Reported measurements

YCoFe3B (6i site, for Fe, 78 K) by measurement -> quadrupole splitting 0.974 mm/s
Fe6(OH)12CO3(H2O)3 (carbonate green rust, Fe(II) doublet D2, for Fe, 298 K) by measurement -> quadrupole splitting 1.91 mm/s
FeGe (powder, hexagonal, for Fe, 295 K) by measurement -> quadrupole splitting 0.6 mm/s
Cu2GeTe3 (for Te) by measurement -> quadrupole splitting 5.75 mm/s
FeSn0.01Sb1.99 (for Fe, 300 K) by measurement -> quadrupole splitting 1.26 mm/s
KSnBr3(H2O) (for Sn, 80 K) by measurement -> quadrupole splitting 0.93 mm/s
Zr0.76Fe0.24 (amorphous, average of a distribution, melt-spun, for Fe) by measurement -> quadrupole splitting 0.55 mm/s
Gd3Fe62B14 (subspectrum Fe2, site not assigned, magnetically split, for Fe, 300 K) by measurement -> quadrupole splitting 0.01 mm/s